Values from experiment

compound	melting point (lab-measured) [°C]
NO2F (solid)	-166
TiN (Fm-3m, rock-salt (B1), nitrogen loss reported on melting)	2930
Al2O3 (sapphire)	2040
FeBr2	684
DyCl3(H2O)6	155
GeSb4Te7	605
RhSb3 (Im-3, skutterudite, incongruent, peritectic temperature)	900
K2Pb(WO4)2	856
Pt0.756Pd0.244 (liquidus, 15 wt% Pd)	1750
Pd0.4Ag0.6	1225
Bi4Ge3O12 (scintillator crystal)	1050
LiBr (Fm-3m, NaCl structure)	550
NaB(CN)4	520
NaV3O8	560
Ca(NO3)2(H2O)4	43
Sc2O3	2489
Al2O3 (α)	2049
CuMg2	568
AlI3 (anhydrous)	189.4
Li4HgSn2Se7 (monoclinic)	661
NdB6	2540
Mg2SiO4 (Pnma, forsterite)	1910
Sb2S3 (antimonite)	550
TaB2 (approximate)	3000
Na2S2	490
Na4P2O7	985
LaPO4 (P21/c, monazite, congruent, approximate)	2070
Pt3Sc (L12)	1850
(RbNO3)2Nd(NO3)3(H2O)4	47
Ca(NbO3)2 (Pbcn, fersmite)	1560
CaCl2	760
Mn3O4 (spinel)	1564